In the laboratory, NbN (film, ultrathin epitaxial film on SrTiO3) shows a superconducting temperature of 14 K.

According to lab measurements, Sr2RuO4 (layered perovskite, bulk phase) has a superconducting temperature of 1.5 K.

In the laboratory, YBa2Cu3O7 (specific heat anomaly) shows a superconducting temperature of 91 K.

In the laboratory, ThSi2 (β) shows a superconducting temperature of 2.4 K.

In the laboratory, FeTe0.5Se0.5 (polycrystal, onset, zero field) shows a superconducting temperature of 15.6 K.

According to lab measurements, ThTc2 (P63/mmc, C-14) has a superconducting temperature of 5.3 K.

In the laboratory, TlBa2Ca3Cu4O11 (Tl-1234, tetragonal) shows a superconducting temperature of 122 K.

In the laboratory, TlBa2Ca2Cu3O9 (1223, zero resistance) shows a superconducting temperature of 105 K.

In the laboratory, Tl2Ba2Ca3Cu4O12 shows a superconducting temperature of 104 K.

According to lab measurements, Eu1.2Ba1.8Cu3O7.18 (tetragonal 1-2-3, zero resistance) has a superconducting temperature of 28 K.

According to lab measurements, MoRe has a superconducting temperature of 11.5 K.

In the laboratory, NbN (δ) shows a superconducting temperature of 17 K.